Hg2Cl2 is known to have a gap of 3.5 eV. For Hg3Te2Br2, E_g = 2.7 eV.